Reported measurements

According to lab measurements, Al2O3 (ceramic) has a microindentation hardness of 29 GPa. In the laboratory, NbC (ceramic) shows a microindentation hardness of 25 GPa. In the laboratory, C (Fd-3m, (100) face, diamond, dry) shows a microindentation hardness of 130 GPa. According to lab measurements, TiAl (powder, nanocrystalline, ~50 nm grains, mechanically alloyed and annealed, approximate) has a microindentation hardness of 12 GPa. In the laboratory, TiO shows a microindentation hardness of 18 GPa. According to lab measurements, TaC0.94 (Fm-3m, rock-salt) has a microindentation hardness of 16 GPa. According to lab measurements, CdSiP2 has a microindentation hardness of 10 GPa. In the laboratory, Si3N4 shows a microindentation hardness of 17 GPa. In the laboratory, WB (film, 100 g load, boride layer grown on metal at 1300 C for 5 h) shows a microindentation hardness of 34 GPa. In the laboratory, Cr2B (0.5 N load, 298 K) shows a microindentation hardness of 13 GPa. In the laboratory, Fe78.2P17Si4.8 (amorphous, metallic glass, before 400 C annealing) shows a microindentation hardness of 6.6 GPa. In the laboratory, Ta2Si (tetragonal) shows a microindentation hardness of 15 GPa. In the laboratory, WSi2 (load 0.5 N) shows a microindentation hardness of 11 GPa. According to lab measurements, Be12Nb (polycrystal, tetragonal, 1373 K) has a microindentation hardness of 3.8 GPa. According to lab measurements, Si3N4 ((0001) face, β, basal plane, 50 g load) has a microindentation hardness of 15 GPa. According to lab measurements, Cu2GeS3 (high-temperature) has a microindentation hardness of 4.5 GPa.